composition & method & spin-orbit splitting of the valence band [eV] \\
\hline
Si & experiment & 0.048 \\
Si (10 K) & experiment & 0.045 \\